Laboratory data

| composition | unit cell, measured |
|---|---|
| Sn17.2Zn6.8P22I8 (Pm-3n, clathrate type-I) | a = 10.842 Å |